compound	formation enthalpy (experimental) [kcal/mol]
Fe2O3	-190.7
NaAlSi2O6 (dehydrated analcite, 298 K)	-713.5
HoI3 (298 K)	-141.7
GaP (F-43m, sphalerite, from cell with black phosphorus, 298 K)	-24.9
TbAs (Fm-3m, NaCl structure)	-75
RbBCl4	-220.7
KCr(SO4)2 (298 K)	-562
S (monoclinic, relative to rhombic sulfur, 298 K)	0.07
Ca2Al2O5 (298 K)	-704
Li2O2 (298 K)	-151.9
PbO (yellow, 298 K)	-51.72
Fe3P (298 K)	-39.1
AlN (hexagonal, 298 K)	-75.6
BeO (298 K)	-145
BeO (298 K)	-147.3
K2S(H2O)2	-243.49